compound	unit cell (lab-measured)
Ba4FeTa10O30	a = 3.906 Å, b = 10.201 Å, c = 14.99 Å
La2FeSi3 (P6/mmm, AlB2 type)	a = 4.049 Å, c = 4.101 Å
KAlSi3O8 (sanidine, heat-treated natural specimen)	a = 8.564 Å, b = 13.03 Å, c = 7.175 Å
NaZn2(BH4)5 (powder, P21/c, 298 K)	a = 9.397 Å, b = 16.635 Å, c = 9.136 Å
BaO2(H2O2)(H2O)2 (monoclinic)	a = 10.39 Å, b = 8.36 Å, c = 6.58 Å
BaFe12O19 (ceramic, M-type hexaferrite)	a = 5.89 Å, c = 23.21 Å
Ti0.53Fe0.47 (Pm-3m, B2 (CsCl type))	a = 2.986 Å
EuS (Fm-3m, powder, NaCl type, 303 K)	a = 5.953 Å
ZrGe2 (C49)	a = 3.81 Å, b = 15.07 Å, c = 3.769 Å
Ni21P6Sn2 (as-cast multiphase sample)	a = 11.117 Å
Eu(AlH4)2 (orthorhombic)	a = 9.1 Å, b = 5.191 Å, c = 4.274 Å
Ca2.71Mg0.29(PO4)2 (R3c, β)	a = 10.337 Å, c = 37.068 Å